Researchers measured (NO)NO3 (Pna21, ionic nitrosonium nitrate, orthorhombic, Vinet fit, extrapolated to zero pressure, 298 K) and found that its bulk modulus is 42.3 GPa.